ThO2 (288 K) by measurement -> density 9.87 g/cm³
KAlSi3O8 (microcline, specific gravity) by measurement -> density 2.55 g/cm³
Mg3Si2O5(OH)4 (antigorite, specific gravity) by measurement -> density 2.6 g/cm³
Sb2S3 (stibnite, specific gravity) by measurement -> density 4.5 g/cm³
LiTaO3 by measurement -> density 7.43 g/cm³
NH4BF4 (Pnma, barberiite, observed) by measurement -> density 1.89 g/cm³
Bi (R-3m, A7) by measurement -> density 9.798 g/cm³
Mg1.90Fe0.10SiO4 (Pnma, forsterite, X-ray density, 293 K) by measurement -> density 3.299 g/cm³